formula & method & activation energy of diffusion [eV] \\
\hline
Ni (for Ni, 973 to 1373 K) & experiment & 2.9 \\
Pd (α, for D, 593 to 923 K) & experiment & 0.27 \\
InSb (for Cd) & experiment & 1.2 \\
Sn (tetragonal, self-diffusion, for Sn) & experiment & 1.1 \\
GaAs (for Sn, 700 to 1250 K) & experiment & 2.7 \\
NiCr2O4 (spinel, for Fe) & experiment & 2.6 \\
InP (semi-quantitative, D taken as depth squared/4t, S-doped Czochralski crystal, for S, 623 to 773 K) & experiment & 2.3 \\
Ge (for As, 973 to 1063 K) & experiment & 2.5 \\
Ag (for H, 950 to 1120 K) & experiment & 0.31 \\
K (Im-3m, bcc, for K, 273 to 333 K) & experiment & 0.42 \\
Ge (interstitial, for Cu, 773 K) & experiment & 0.33 \\
Al (self-diffusion, approximate value, for Al) & experiment & 1.4 \\
Pt (fcc, volume self-diffusion, for Pt) & experiment & 3 \\
Zr0.84Ca0.16O1.84 (Fm-3m, fluorite, for Zr, 1973 to 2423 K) & experiment & 4 \\
PdCu (disordered fcc, low hydrogen concentration, quenched fcc phase, for H) & experiment & 0.32 \\
PbSe (for Se, 923 to 1123 K) & experiment & 1.2 \\
Si (singly negative vacancy component, intrinsic conditions, for As) & experiment & 4 \\
V (dilute limit, for D) & experiment & 0.073 \\
KCl (Fm-3m, NaCl type, for Cl, 803 to 1003 K) & experiment & 2 \\
FeO (Fm-3m, polycrystal, wüstite, for Fe, 970 to 1270 K) & experiment & 1.3 \\
GaAs (slow component, for Cr, 973 to 1173 K) & experiment & 1.7 \\
Ge (for Si) & experiment & 3.2 \\
SiO2 (amorphous, film, ion implanted, N2 ambient, As below 5e20 cm-3, for As) & experiment & 4.7 \\
Si (for Zn) & experiment & 1.4 \\
Ge (for Zn, 773 to 1073 K) & experiment & 2.8 \\
SiO2 (amorphous, silica glass, molecular diffusion, for H2) & experiment & 0.45 \\
Cu (fcc, self-diffusion, for Cu) & experiment & 2 \\
CdTe (In/Te source, for In, 773 to 1073 K) & experiment & 1.1 \\
Na (self-diffusion, for Na) & experiment & 0.45 \\
LiAgSO4 (bcc, for Na) & experiment & 0.38 \\
Ti (Im-3m, β, for Ti, 1173 to 1853 K) & experiment & 1.6 \\
TiC (for Ti) & experiment & 6.4 \\